Values from experiment

By experiment, one obtains for Tb3Co11B4 (P6/mmm, for Co) an effective paramagnetic moment of 2.6 μB.
By experiment, one obtains for Tb0.8Gd0.2Al2 (average over both rare earths) an effective paramagnetic moment of 9.45 μB.
By experiment, one obtains for VOCl2 (for V, 296 K) an effective paramagnetic moment of 1.4 μB.
By experiment, one obtains for MoCl4 (α, reduced by exchange along chains, for Mo, 298 K) an effective paramagnetic moment of 0.85 μB.
Measurements on Cs2RhF6 (for Rh, 90 K) yield an effective paramagnetic moment of 1.76 μB.
Measurements on UGa2 (P6/mmm, AlB2 type, for U) yield an effective paramagnetic moment of 3.5 μB.
Measurements on PuCl3 (for Pu) yield an effective paramagnetic moment of 1 μB.
Measurements on YBa2(Cu0.96Co0.04)3O7 (ceramic, per Co atom, from Curie constant linear in Co content up to 4%, for Co) yield an effective paramagnetic moment of 3.7 μB.
By experiment, one obtains for CeRu2Si2 (I4/mmm, ThCr2Si2 type, approximate, Curie-Weiss form above 20 K, for Ce, along c) an effective paramagnetic moment of 3 μB.
Measurements on VI2 (P-3m1, CdI2 type, for V) yield an effective paramagnetic moment of 4.07 μB.
By experiment, one obtains for NaGdO2 (for Gd) an effective paramagnetic moment of 7.7 μB.
By experiment, one obtains for RuEu1.5Ce0.5Sr2Cu2O10 (ceramic, Ru-1222, Ru contribution after subtracting Nb analogue, nominal oxygen content, for Ru) an effective paramagnetic moment of 2.15 μB.